Na2KSb is a semiconductor whose band gap is 1.0 eV. The band gap in NaNO2 amounts to 3.14 eV.